## BaTiO3 (perovskite)
Experimental results
piezoelectric coefficient d33: 86 pC/N

## BaTiO3 (ceramic)
Experimental results
piezoelectric coefficient d33: 191 pC/N

## (PbZn0.3333Nb0.6667O3)0.92(PbTiO3)0.08 (rhombohedral, along [111])
Experimental results
piezoelectric coefficient d33: 84 pC/N

## Bi0.4633Na0.39K0.0733Ba0.0733TiO3 (ceramic, approximate)
Experimental results
piezoelectric coefficient d33: 135 pC/N

## BaTiO3 (tetragonal 4mm)
Experimental results
piezoelectric coefficient d33: 86 pC/N

## Pb(NbO3)2 (ceramic, 298 K)
Experimental results
piezoelectric coefficient d33: 90 pC/N

## CdSe (hexagonal, point group 6mm)
Experimental results
piezoelectric coefficient d33: 7.8 pC/N

## PbSc0.285Nb0.285Ti0.43O3 (ceramic, Mn-doped)
Experimental results
piezoelectric coefficient d33: 500 pC/N

## KB5O8(H2O)4
Experimental results
piezoelectric coefficient d33: 5.6 pC/N

## BaTiO3 (ceramic, mean of five specimens, poled at 123 C and cooled in field, 298 K)
Experimental results
piezoelectric coefficient d33: 120 pC/N

## BaTiO3 (ceramic, poled Navy type IV ceramic, low field, 298 K)
Experimental results
piezoelectric coefficient d33: 145 pC/N

## Ba0.95Ca0.05Ti0.95Zr0.05O3 (ceramic, mixed orthorhombic and tetragonal)
Experimental results
piezoelectric coefficient d33: 296 pC/N

## Ba0.97Ca0.03Ti0.9995Mn0.0005O3 (ceramic, 3 at.% Li-doped, 96.9% dense)
Experimental results
piezoelectric coefficient d33: 234 pC/N

## CdS
Experimental results
piezoelectric coefficient d33: 10 pC/N

## PbTiO3
Experimental results
piezoelectric coefficient d33: 58 pC/N

## BaTiO3 (tetragonal, approximate, engineered-domain crystal poled along [111]c, along [111])
Experimental results
piezoelectric coefficient d33: 200 pC/N

## (K0.5Na0.5NbO3)0.995(SrTiO3)0.005 (ceramic, 97.1% dense)
Experimental results
piezoelectric coefficient d33: 110 pC/N

## K0.467775Na0.467775Li0.05445Ag0.01Nb0.99Sb0.01O3 (ceramic, perovskite)
Experimental results
piezoelectric coefficient d33: 145 pC/N

## PbZr0.4Ti0.4Zn0.02613Ni0.00653Li0.0105Mn0.02Nb0.12315Sb0.01368O3 (ceramic)
Experimental results
piezoelectric coefficient d33: 239 pC/N

## BaTiO3 (tetragonal, engineered domains, neutral walls, domain size 60 um, along [111], 298 K)
Experimental results
piezoelectric coefficient d33: 241 pC/N

## Pb(Zr0.3478Ti0.3922Ni0.052Zn0.0347Nb0.1733)O3 (ceramic, tetragonal perovskite, poled, 130 nm grains, 99% dense, 298 K)
Experimental results
piezoelectric coefficient d33: 65 pC/N

## BaTiO3 (ceramic, poled ceramic, at ultrasonic frequency, 298 K)
Experimental results
piezoelectric coefficient d33: 190 pC/N

## Ba0.95Ca0.05Ti0.91Zr0.05Sn0.04O3 (ceramic, rhombohedral-orthorhombic-tetragonal phase boundary, 298 K)
Experimental results
piezoelectric coefficient d33: 560 pC/N

## BaTiO3 (ceramic, hot pressed, approximate)
Experimental results
piezoelectric coefficient d33: 485 pC/N